## SiC (polycrystal, approximate mean value, 298 to 1273 K)
Lab-measured results
linear thermal expansion coefficient: 4.5 10⁻⁶/K

## InAs (300 K)
Lab-measured results
linear thermal expansion coefficient: 4.41 10⁻⁶/K

## CaSiO3 (wollastonite, 293 to 473 K)
Lab-measured results
linear thermal expansion coefficient: 6.5 10⁻⁶/K

## Pt0.826Rh0.174 (Fm-3m, fcc, Pt-10% Rh, taken as weight percent, 295 to 1073 K)
Lab-measured results
linear thermal expansion coefficient: 10.6 10⁻⁶/K

## CdGeP2 (amorphous, 300 K)
Lab-measured results
linear thermal expansion coefficient: 5.2 10⁻⁶/K

## SiO2 (α-quartz, in the basal plane, 783 K)
Lab-measured results
linear thermal expansion coefficient: 41.5 10⁻⁶/K

## Re (polycrystal, 1200 K)
Lab-measured results
linear thermal expansion coefficient: 7.1 10⁻⁶/K

## TiSi2
Lab-measured results
linear thermal expansion coefficient: 13.9 10⁻⁶/K

## WC (298 to 1073 K)
Lab-measured results
linear thermal expansion coefficient: 6.2 10⁻⁶/K

## Y2Mo3O12 (powder, mean of three axes)
Lab-measured results
linear thermal expansion coefficient: -5.943 10⁻⁶/K

## SrCrSn(PO4)3 (R-3, powder, NZP type, along a, 298 to 1073 K)
Lab-measured results
linear thermal expansion coefficient: 17.77 10⁻⁶/K

## MnAl2O4 (273 to 973 K)
Lab-measured results
linear thermal expansion coefficient: 8 10⁻⁶/K

## Al2TiO5 (ceramic, 293 to 1273 K)
Lab-measured results
linear thermal expansion coefficient: 1.5 10⁻⁶/K

## AgBr (300 K)
Lab-measured results
linear thermal expansion coefficient: 34.3 10⁻⁶/K

## Pd (mean from room temperature to an upper limit between 100 and 390 C)
Lab-measured results
linear thermal expansion coefficient: 11.7 10⁻⁶/K

## RbI (150 K)
Lab-measured results
linear thermal expansion coefficient: 36.5 10⁻⁶/K

## Na3Zr2Si2PO12 (NaSICON, along c, 298 to 1273 K)
Lab-measured results
linear thermal expansion coefficient: 9 10⁻⁶/K

## Th0.96Ce0.04O2 (Fm-3m, powder, fluorite, 298 to 1123 K)
Lab-measured results
linear thermal expansion coefficient: 9.76 10⁻⁶/K

## CaCO3 (aragonite, from polynomial fit to data, along b, 273 K)
Lab-measured results
linear thermal expansion coefficient: 15.88 10⁻⁶/K

## Ca2Th(Si8O20) (tetragonal, along c, 573 K)
Lab-measured results
linear thermal expansion coefficient: 1.1 10⁻⁶/K

## O2 (solid, averaged over directions, 21 K)
Lab-measured results
linear thermal expansion coefficient: 200 10⁻⁶/K

## Y2O3 (273 to 1000 K)
Lab-measured results
linear thermal expansion coefficient: 7.5 10⁻⁶/K

## Pd (373 K)
Lab-measured results
linear thermal expansion coefficient: 11.9 10⁻⁶/K

## InSb (provisional recommended value, 500 K)
Lab-measured results
linear thermal expansion coefficient: 6.1 10⁻⁶/K

## ZrSiO4 (I41/amd, ceramic, zircon, not stated whether mean up to T, 1773 K)
Lab-measured results
linear thermal expansion coefficient: 4.2 10⁻⁶/K

## BaGa4Se7 (monoclinic, along a)
Lab-measured results
linear thermal expansion coefficient: 9.24 10⁻⁶/K

## Mo (300 to 2400 K)
Lab-measured results
linear thermal expansion coefficient: 7.2 10⁻⁶/K

## Na3.4Zr2Si2.4P0.6O12 (NaSICON, along a, 298 to 1273 K)
Lab-measured results
linear thermal expansion coefficient: 5.27 10⁻⁶/K

## Ni (polycrystal, commercial purity Nickel 200, annealed, 294 K)
Lab-measured results
linear thermal expansion coefficient: 13.3 10⁻⁶/K

## La0.9Sr0.1Ga0.9Ni0.1O3 (perovskite, may include dilation from oxygen loss, 1073 to 1223 K)
Lab-measured results
linear thermal expansion coefficient: 19.2 10⁻⁶/K

## NH4NO3 (III, along a, 323 K)
Lab-measured results
linear thermal expansion coefficient: 42 10⁻⁶/K

## Cu0.581Ni0.419 (constantan, 60 wt% Cu, 40 wt% Ni, 82 to 289 K)
Lab-measured results
linear thermal expansion coefficient: 12.22 10⁻⁶/K